Some typical values of the band gap are 2.4 eV for AgSbO₃ (ilmenite), 1.1 eV for Na₃Sb, 2.23 eV for Sm₄GaSbS₉, 0.5 eV for RuSbTe, 1.2 eV for OsSbS and 0.82 eV for NaSb.